The gap of Tb is 0 eV, as it is metallic.

MnTa4S8 is a metallic conductor, and has no gap.